Laboratory data

Fe2O3 (R-3c, powder, hematite, natural sample) by measurement -> unit cell c = 13.75 Å
Ag2H2P2O7 by measurement -> unit cell a = 27.78 Å, b = 12.38 Å, c = 7.03 Å
Cs3Co(NO2)6 by measurement -> unit cell a = 11.15 Å
Rb (Im-3m, bcc) by measurement -> unit cell a = 5.69 Å
Fe2Mo3O8 (P63mc, kamiokite) by measurement -> unit cell a = 5.78 Å, c = 10.05 Å
NiO (Fm-3m, NaCl type, defective or distorted structure) by measurement -> unit cell a = 4.17 Å
Co1.4Zn0.6TiO4 (Fd-3m, ceramic, spinel) by measurement -> unit cell a = 8.45 Å
CaPd2 (Fd-3m, C15) by measurement -> unit cell a = 7.65 Å
SiO2 (P6222, high-temperature quartz, high-temperature phase, above 573 C) by measurement -> unit cell a = 5 Å, c = 5.46 Å
Pb4Nd6Si6O24(OH)2 (apatite, hydrothermally synthesized) by measurement -> unit cell a = 9.76 Å, c = 7.13 Å
GaSe (P-6m2, ε (2H)) by measurement -> unit cell a = 3.75 Å, c = 15.95 Å
ZrTe2 (octahedral coordination) by measurement -> unit cell a = 3.95 Å, c = 6.63 Å
K0.35Na0.65AlSi3O8 (powder, high-temperature monoclinic alkali feldspar, synthetic) by measurement -> unit cell a = 8.31 Å, b = 12.96 Å, c = 7.15 Å
YBa2Cu3O6.85 (orthorhombic Y-123, optimum oxygen content) by measurement -> unit cell a = 3.8 Å, b = 3.9 Å, c = 12 Å
NH4CoPO4(H2O) (orthorhombic) by measurement -> unit cell a = 5.62 Å, b = 4.8 Å, c = 8.78 Å
SrMn0.98Ni0.02O3 (P63/mmc, powder, hexagonal, weak extra XRD peak) by measurement -> unit cell a = 5.45 Å, c = 9.07 Å
Ag0.93Cu1.07S (II, hexagonal, 373 K) by measurement -> unit cell a = 4.14 Å, c = 7.11 Å
P (black (A17)) by measurement -> unit cell a = 4.38 Å, b = 10.5 Å, c = 3.31 Å
Tl0.3MoO3 (blue bronze) by measurement -> unit cell b = 7.57 Å
Ni50Mn25Sn25 (Fm-3m, L2_1 Heusler austenite) by measurement -> unit cell a = 6.05 Å
VO (Fm-3m, NaCl type, at 1:1 composition, vacancies on both sublattices) by measurement -> unit cell a = 4.09 Å
Gd2O2S (P-3m1, La2O3 type) by measurement -> unit cell a = 3.85 Å, c = 6.67 Å
FePb3Sn4Sb2S14 (cylindrite, H component full unit cell of misfit layer structure) by measurement -> unit cell c = 37.92 Å
Ni2FeAs2 (oregonite) by measurement -> unit cell a = 6.08 Å, c = 7.13 Å